Reported measurements

When MnSnF8 (powder, for Mn) is measured, the effective paramagnetic moment is 4.6 μB.